Measured properties

composition & method & ferroelectric Curie temperature [K] \\
\hline
CuInP2S6 (ferrielectric transition) & experiment & 313 \\
PbBi2Nb2O9 (ceramic, orthorhombic) & experiment & 833 \\
Ba0.65Sr0.35TiO3 (approximate) & experiment & 292 \\
CdFe0.5Nb0.5O3 & experiment & 723 \\
Sn0.935Ge0.065Te (soft-mode transition, approximate) & experiment & 80 \\
HoMnO3 (hexagonal) & experiment & 1375 \\
Cd0.9Zn0.1Te & experiment & 393 \\
KTa0.66Nb0.34O3 (from Curie-Weiss law fit, 10 kHz) & experiment & 271 \\
KH2AsO4 & experiment & 95.57 \\
Rb2ZnBr4 & experiment & 187 \\
BaTiO3 (cubic Pm-3m to tetragonal P4mm) & experiment & 394 \\
BiFeO3 (approximate) & experiment & 1100 \\
Ba2.17Na0.66Nb5O15 (tungsten bronze) & experiment & 818 \\
Ca3(VO4)2 (R3c, II, trigonal) & experiment & 1380 \\
PbMg0.23Nb0.46Ti0.31O3 (approximate, transition to cubic phase on heating, unpoled) & experiment & 410 \\
BaTiO3 (tetragonal to cubic, on heating) & experiment & 393 \\